Laboratory data

According to lab measurements, NaCl (Fm-3m) has a Knoop hardness of 15 kgf/mm².